Q: What unit cell has been measured for Ga3Sm5 (I4/mcm, Cr5B3 type)?
A: a = 7.779 Å, c = 14.28 Å.

Q: What unit cell has been measured for Na2CO3 (δ, lock-in phase supercell, P21/n setting, 110 K)?
A: a = 19.91 Å, b = 5.237 Å, c = 17.99 Å.

Task: give the experimental result for Ni3Al (Pm-3m, L12).
Answer: unit cell a = 3.57 Å

Task: give the experimental result for SbNbO4 (Pna2_1 setting).
Answer: unit cell a = 5.535 Å, b = 4.904 Å, c = 11.809 Å

Q: What unit cell has been measured for C60 (fcc C60 (fullerite), 300 K)?
A: a = 14.152 Å.

Q: What unit cell has been measured for LuFe6Sn6 (P6/mmm, YCo6Ge6 type)?
A: a = 5.37 Å, c = 4.435 Å.

Task: give the experimental result for Na0.67TaS2 (powder, ζ, alkali content x approximately 2/3).
Answer: unit cell a = 3.337 Å, c = 14.59 Å

Q: What unit cell has been measured for CdSe (zincblende, 300 K)?
A: a = 6.08 Å.